Reported measurements

compound, source, unit cell
"Mn1.68V1.32O4 (Fd-3m, spinel)", measured, a = 8.57 Å